The band gap of CeAl2 is 0 eV, as it is metallic. What is the band gap of CeRh? It has none, as it is a metal.